Bandgap
- gallium monotelluride (GaTe): 1.66 eV
- BaGa₂SiSe₆: 2.88 eV